| compound | linear thermal expansion coefficient [10⁻⁶/K], experimental |
|---|---|
| KCl (Fm-3m, NaCl structure, 283 K) | 37 |